Experimental results

| composition | density [g/cm³], lab-measured |
|---|---|
| SnHPO4 (P21/c) | 4 |
| KNO3 (nitre, specific gravity of natural mineral) | 2.1 |